Li (Im-3m, bcc, 293 K) | experimental | Young's modulus 10.5 GPa
Mo (bcc, 1366 K) | experimental | Young's modulus 276 GPa
Ge (along [100], 300 K) | experimental | Young's modulus 102.5 GPa
NaCl (polycrystal, random orientation) | experimental | Young's modulus 36.62 GPa
Al2O3 (polycrystal, commercial alumina fibre, 298 K) | experimental | Young's modulus 380 GPa
B4C (ceramic, hot pressed, minor secondary phases) | experimental | Young's modulus 446 GPa
Cu (75 K) | experimental | Young's modulus 117 GPa
Pd77Cu6Si17 (amorphous) | experimental | Young's modulus 96 GPa
SiO2 (amorphous, fused silica, 298 K) | experimental | Young's modulus 72.4 GPa
(Ni0.75Si0.08B0.17)99Al1 (amorphous, melt-spun wire) | experimental | Young's modulus 151 GPa
SiC (hexagonal) | experimental | Young's modulus 400 GPa
Mg (hexagonal) | experimental | Young's modulus 44.82 GPa
SiO2 (amorphous, vitreous silica) | experimental | Young's modulus 75 GPa
SiC (ceramic, α, injection molded sintered, secant modulus, not corrected for porosity, 1773 K) | experimental | Young's modulus 290 GPa
Sc (P63/mmc, polycrystal, hcp, 296 K) | experimental | Young's modulus 75.5 GPa
Bi (polycrystal, 298 K) | experimental | Young's modulus 32.5 GPa
Pu (α) | experimental | Young's modulus 89.24 GPa
ZrO2 (ceramic, structural ceramic) | experimental | Young's modulus 205 GPa
B4C (ceramic, hot pressed) | experimental | Young's modulus 448 GPa
Sm0.58Y0.42S (Fm-3m, NaCl type, along [110]) | experimental | Young's modulus 80.15 GPa
Fe3O4 ((100) face, magnetite, indentation modulus, Poisson's ratio 0.31 assumed, along [100]) | experimental | Young's modulus 174 GPa
Al2O3 (ceramic, 99% Al2O3 substrate ceramic) | experimental | Young's modulus 390 GPa
Cu (99.98% Cu, 293 K) | experimental | Young's modulus 110 GPa
W (Im-3m, bcc) | experimental | Young's modulus 415.3 GPa